CuSO4 was studied experimentally, and its formation enthalpy equals -771 kJ/mol.